Experimental results

Researchers measured CaSO4(H2O)2 and found that its elastic constant C46 is -1.6 GPa.
Researchers measured CaMgSi2O6 (diopside) and found that its elastic constant C46 is 7 GPa.